Reported measurements

formula, source, linear thermal expansion coefficient [10⁻⁶/K]
Ni (600 K), measured, 16.9
Pu (273 to 373 K), measured, 54
"Gd2O3 (Ia-3, C-type rare earth, approximate, common value for several rare-earth oxides, 298 to 933 K)", measured, 8.1
"ZnSe (F-43m, zinc blende, 373 K)", measured, 7.8
Gd2Zr2O7 (mean value), measured, 10.5
"ZnCaOS (hexagonal, mean up to 700 C, along c)", measured, 13
"Si3N4 (amorphous, film, typical passivation layer)", measured, 5
Re, measured, 6.7
GeO2 (amorphous), measured, 6.3
ThO2 (mean), measured, 9.2
"Al2O3 (ceramic, α)", measured, 7.8
Al (average), measured, 24.7
"HfMo2O8 (trigonal, along c, 298 to 973 K)", measured, 53.1
LiF (423 K), measured, 38.3
"Zn (P63/mmc, hcp, 293 to 473 K)", measured, 31
"Al2O3 (α (sapphire), along a)", measured, 7.5
"BN (ceramic, hot-pressed, perpendicular to pressing direction, 293 to 1273 K)", measured, 0.7
"MgF2 (ceramic, hot pressed, 300 K)", measured, 10.4
"Hg (solid, along c, 133 K)", measured, 46.6
"Al2O3 (ceramic, commercial dense alumina ceramic, 298 to 573 K)", measured, 7.1
"BaSO4 (barite, along b, 298 K)", measured, 23.9
"Fe (austenite, 1273 K)", measured, 22
"SrFe12O19 (P63/mmc, magnetoplumbite, in the basal plane, 293 K)", measured, 7
"Cu0.706Zn0.294 (polycrystal, rolled and annealed, 70/30 brass by weight, 293 to 573 K)", measured, 19.1
"Pb (commercial purity, typical)", measured, 29.5
"NaCrSi2O6 (ureyite, along b, 297 to 873 K)", measured, 9.5
"Ti (polycrystal, commercially pure, annealed, 294 to 811 K)", measured, 9
"GaN (P63mc, wurtzite, in the basal plane, 700 K)", measured, 4.91
"SiC (P63mc, 6H)", measured, 4.5
"CaMoO4 (I41/a, powder, scheelite, in the basal plane, 623 K)", measured, 12.6
"Al2O3 (ceramic, nominal 99.5% Al2O3, specific gravity 3.89, 73 to 298 K)", measured, 3.4
"BeO (ceramic, α, ~99% pure, 298 to 673 K)", measured, 7.4